Experiments find that Ge (monolayer, germanene, buckled germanene layer on Ge2Pt clusters, 298 K) has a unit cell of a = 4.3 Å. Experiment gives NdPdSn (TiNiSi type) a unit cell of a = 7.424 Å, b = 4.665 Å, c = 7.951 Å. Experiment gives Ag2NiInF7 (orthorhombic weberite type, 298 K) a unit cell of a = 7.499 Å, b = 10.622 Å, c = 7.822 Å. Experiment gives NaCuFe2(VO4)3 (howardevansite) a unit cell of a = 8.198 Å, b = 9.773 Å, c = 6.651 Å.